Laboratory data

When H2O (hexagonal ice, Hill average from single-crystal elastic constants, 200 K) is measured, the shear modulus is 3.72 GPa.
Researchers measured Ni (polycrystal, nanocrystalline electrodeposit, grain size 167 nm) and found that its shear modulus is 79.38 GPa.
Researchers measured ZrNiSn (polycrystal, half-Heusler, isotropic polycrystal, printed as c44) and found that its shear modulus is 85 GPa.
Researchers measured (SnS)1.2(TiS2)2 (polycrystal, textured, intralayer shear, from faster transverse mode, in the basal plane) and found that its shear modulus is 21.4 GPa.